{"formula": "Sn (α, 85 K)", "source": "measured", "gap (negative if inverted) [eV]": -0.42}
{"formula": "HgSe", "source": "measured", "gap (negative if inverted) [eV]": -0.24}